InN by measurement -> formation enthalpy -28.6 kJ/mol
CdS (298 K) by measurement -> formation enthalpy -161.97 kJ/mol
SiC (298 K) by measurement -> formation enthalpy -66.98 kJ/mol
SrO (298 K) by measurement -> formation enthalpy -600 kJ/mol
CaZn5 (ξ) by measurement -> formation enthalpy -138.1 kJ/mol
CuBr (298 K) by measurement -> formation enthalpy -104 kJ/mol
SbCl3 by measurement -> formation enthalpy -377 kJ/mol
AgBr (298.15 K) by measurement -> formation enthalpy -100.4 kJ/mol
SnS2 (298 K) by measurement -> formation enthalpy -167 kJ/mol
KTcO4 (298 K) by measurement -> formation enthalpy -1035.1 kJ/mol
Cr4C (Fm-3m, D8_4 (cubic chromium carbide, usually called Cr23C6), 298 K) by measurement -> formation enthalpy -68.6 kJ/mol
MgF2 (298 K) by measurement -> formation enthalpy -1120 kJ/mol
ZnF2 (298 K) by measurement -> formation enthalpy -764 kJ/mol
KFe3AlSi3O10(OH)2 (annite, 298.15 K) by measurement -> formation enthalpy -5149.3 kJ/mol
CoSi (cubic) by measurement -> formation enthalpy -100.5 kJ/mol
C (diamond, 298.15 K) by measurement -> formation enthalpy 1.897 kJ/mol
C (Fd-3m, diamond, relative to graphite, 298 K) by measurement -> formation enthalpy 1.897 kJ/mol
CaMgSi2O6 (diopside, 298 K) by measurement -> formation enthalpy -3206.2 kJ/mol
Sm2O3 by measurement -> formation enthalpy -1830 kJ/mol
Fe3O4 (cubic, 293 K) by measurement -> formation enthalpy -1117 kJ/mol
AlI3 (298 K) by measurement -> formation enthalpy -314.5 kJ/mol
Co(NH3)5ClBr2 by measurement -> formation enthalpy -977.8 kJ/mol
ZrO2 (298 K) by measurement -> formation enthalpy -1086 kJ/mol
W5Si3 (298 K) by measurement -> formation enthalpy -195 kJ/mol